{"formula": "MgFe2O4 (spinel, incongruent)", "source": "measured", "melting point [°C]": 1750}
{"formula": "Ca0.95Yb0.05F2.05 (Fm-3m, ceramic, fluorite)", "source": "measured", "melting point [°C]": 1417}
{"formula": "As2Se3", "source": "measured", "melting point [°C]": 377}
{"formula": "CrO3 (orthorhombic)", "source": "measured", "melting point [°C]": 197}
{"formula": "SnAs", "source": "measured", "melting point [°C]": 605}
{"formula": "Cu3Sb (β)", "source": "measured", "melting point [°C]": 687}
{"formula": "Ta (bcc)", "source": "measured", "melting point [°C]": 2995}
{"formula": "CsNO2", "source": "measured", "melting point [°C]": 398}
{"formula": "Na6Al2(P2O7)3 (congruent)", "source": "measured", "melting point [°C]": 780}
{"formula": "Cr2B (orthorhombic)", "source": "measured", "melting point [°C]": 1870}
{"formula": "FeS", "source": "measured", "melting point [°C]": 1208}
{"formula": "RuAl", "source": "measured", "melting point [°C]": 2050}
{"formula": "NpF6", "source": "measured", "melting point [°C]": 54.4}
{"formula": "K2Mg2(SO4)3", "source": "measured", "melting point [°C]": 930}
{"formula": "Na5Tm9F32", "source": "measured", "melting point [°C]": 950}
{"formula": "H3PO2", "source": "measured", "melting point [°C]": 27}
{"formula": "KAlSi3O8 (potassium feldspar, incongruent, forms leucite and melt)", "source": "measured", "melting point [°C]": 1150}
{"formula": "PdS2 (orthorhombic)", "source": "measured", "melting point [°C]": 972}
{"formula": "Cu (commercial purity, grade T1)", "source": "measured", "melting point [°C]": 1083}
{"formula": "CrAl3", "source": "measured", "melting point [°C]": 1170}
{"formula": "Mg2Si", "source": "measured", "melting point [°C]": 1087}
{"formula": "Ni (fcc, commercial purity)", "source": "measured", "melting point [°C]": 1455}
{"formula": "ClFO3 (solid)", "source": "measured", "melting point [°C]": -147.7}
{"formula": "EuBr2 (P4/n, tetragonal)", "source": "measured", "melting point [°C]": 677}
{"formula": "Na2Mn(SO4)2 (Form II, in air, with slow decomposition)", "source": "measured", "melting point [°C]": 646}
{"formula": "Sr4OBr6", "source": "measured", "melting point [°C]": 890}
{"formula": "KNO3", "source": "measured", "melting point [°C]": 340}
{"formula": "Mo3Si (β-W type, incongruent, peritectic)", "source": "measured", "melting point [°C]": 2025}
{"formula": "NaBr", "source": "measured", "melting point [°C]": 740}
{"formula": "LiCsF2 (reported as congruent, but congruency not firmly established)", "source": "measured", "melting point [°C]": 494}
{"formula": "AgSbS2 (miargyrite)", "source": "measured", "melting point [°C]": 510}
{"formula": "CuO (in oxygen at unit fugacity)", "source": "measured", "melting point [°C]": 1117}